CaMgSi2O6 (diopside, average over crystal directions, 298 K) | measured | longitudinal speed of sound 7700 m/s